Li3PO4 (powder, β, 2p, C 1s at 284.7 eV, for P) | lab-measured | core-level binding energy 133.1 eV
KBr (2p1/2, for K) | lab-measured | core-level binding energy 296 eV
FeS1.6Se0.4 (powder, 2p3/2, for Fe) | lab-measured | core-level binding energy 707.3 eV
W (for W) | lab-measured | core-level binding energy 31.32 eV
Mo (L3 edge (2p3/2), for Mo) | lab-measured | core-level binding energy 2520.2 eV
Tb (4s, multiplet split, for Tb) | lab-measured | core-level binding energy 396 eV
Au (4d3/2, for Au) | lab-measured | core-level binding energy 352 eV
Co(NH3)6Cl3 (2p3/2, for Co) | lab-measured | core-level binding energy 781.3 eV
ZnS (S 2p3/2, for S) | lab-measured | core-level binding energy 161.9 eV
Sn (M4 (3d3/2), for Sn) | lab-measured | core-level binding energy 494 eV
Cr(OH)3 (film, 2p3/2, in passive film on Ni superalloy, for Cr) | lab-measured | core-level binding energy 577.9 eV
Se (3p1/2, from valence band top, for Se) | lab-measured | core-level binding energy 166.5 eV
C3N4 (powder, graphitic (g-C3N4), 1s, C=N-C nitrogen, C-C peak at 284.8 eV, for N) | lab-measured | core-level binding energy 398.8 eV
U (4d5/2, for U) | lab-measured | core-level binding energy 736 eV
TiO2 (I41/amd, film, anatase, 1s, for O) | lab-measured | core-level binding energy 529.68 eV
Cd0.5Mn0.5Te (Te 3d5/2, for Te) | lab-measured | core-level binding energy 572.7 eV
Ge (3d, bulk reference value, for Ge) | lab-measured | core-level binding energy 28.95 eV
LiCl (2p3/2, relative to conduction band bottom, for Cl) | lab-measured | core-level binding energy 201.6 eV
Pr (4p3/2, for Pr) | lab-measured | core-level binding energy 217.6 eV
Fe2O3 (1s, surface oxide on steel, C 1s at 285.0 eV, for O) | lab-measured | core-level binding energy 530 eV
InSb (film, Sb 3d5/2, C 1s at 284.8 eV, for Sb) | lab-measured | core-level binding energy 527.5 eV
Ni30Au70 (4f5/2, for Au) | lab-measured | core-level binding energy 87.3 eV
K (2p1/2, for K) | lab-measured | core-level binding energy 297.3 eV
TiB2 (film, hexagonal, 2p1/2, Ti-B bond, film containing 4.26 at.% Ni, C 1s at 284.8 eV, for Ti, 298 K) | lab-measured | core-level binding energy 460.67 eV